Values from experiment

- Fe0.5Ni0.5Sb3 (Im-3, powder, CoAs3 type, directly measured, not X-ray density): density (measured) 7.4 g/cm³
- Bi0.8Yb0.2FeO3 (ceramic, rhombohedral perovskite, X-ray density, nominal composition): density (measured) 8.2 g/cm³
- MoS2 (P63/mmc, molybdenite): density (measured) 4.9 g/cm³
- CaB2O4 (Pccn, calciborite, calculated from X-ray cell): density (measured) 2.9 g/cm³
- BaCO3 (orthorhombic): density (measured) 4.3 g/cm³
- SiC (6H): density (measured) 3.2 g/cm³
- CoSO4: density (measured) 3.7 g/cm³
- EuBr3 (orthorhombic): density (measured) 5.4 g/cm³
- Zn8(BO3)3O2(OH)3 (R32, X-ray density): density (measured) 4 g/cm³
- SO2(NH2)2 (orthorhombic): density (measured) 1.8 g/cm³
- LiSrH3 (Pm-3m, powder, perovskite): density (measured) 2.9 g/cm³
- Na6Mg2(SO4)(CO3)4 (Fd-3, tychite, artificial crystals): density (measured) 2.6 g/cm³